Reported measurements

Pb (at 630 nm, bulk metal) by measurement -> extinction coefficient 3.4
Mg (at 488 nm) by measurement -> extinction coefficient 4.7
Ag (film, at 650 nm, thick annealed film) by measurement -> extinction coefficient 4.2
Cr (at 1590 nm) by measurement -> extinction coefficient 5
Ca (at 578 nm, in vacuum) by measurement -> extinction coefficient 2.3
InP (at 436 nm) by measurement -> extinction coefficient 0.86
KCl (at 124 nm) by measurement -> extinction coefficient 0.38
CdSe (at 713 nm) by measurement -> extinction coefficient 0.16
InP (at 221.4 nm, 740 K) by measurement -> extinction coefficient 2.4
Au (film, at 2500 nm, indicative, varies with preparation) by measurement -> extinction coefficient 17
Fe (at 559 nm, 298 K) by measurement -> extinction coefficient 3.9
Si (at 632.8 nm, virgin silicon, 298 K) by measurement -> extinction coefficient 0.02
Ge (at 488 nm) by measurement -> extinction coefficient 2.3
Sb (film, at 195 nm, evaporated) by measurement -> extinction coefficient 1.3
Si (at 248 nm) by measurement -> extinction coefficient 3.6
GaAs (at 625 nm) by measurement -> extinction coefficient 0.2
CN0.4 (amorphous, film, at 1771 nm, ion-beam deposited at 200 eV, 298 K) by measurement -> extinction coefficient 0.1
Al (at 484 nm, 298 K) by measurement -> extinction coefficient 6.3
Au (at 1064 nm) by measurement -> extinction coefficient 6.7
Ti (film, at 550 nm, indicative, varies with preparation) by measurement -> extinction coefficient 3.3
Ge (at 55548 nm) by measurement -> extinction coefficient 0.0015
Au (film, at 508 nm, electrolytically deposited) by measurement -> extinction coefficient 2.1
Cu (film, at 250 nm) by measurement -> extinction coefficient 1.8
Cr (at 361 nm) by measurement -> extinction coefficient 3.2
InP (at 590.4 nm, 740 K) by measurement -> extinction coefficient 0.46
Nb (at 488 nm) by measurement -> extinction coefficient 3
YF3 (film, at 240 nm) by measurement -> extinction coefficient 0.0005
FeSi2 (film, at 619.9 nm, defect CsCl, metallic phase, epitaxial on Si) by measurement -> extinction coefficient 2.4
Ni (at 4762 nm) by measurement -> extinction coefficient 19
Na (at 488 nm) by measurement -> extinction coefficient 2
SiO0.54N0.59 (film, at 248 nm) by measurement -> extinction coefficient 0.5
W (at 58.4 nm) by measurement -> extinction coefficient 0.6